Laboratory data

composition, source, unit cell
"Tl2Ca2Ba2Cu3O10 (ceramic, 2223, tetragonal, sample about 80% 2223 and 15% 2122 phase)", measured, c = 35.6 Å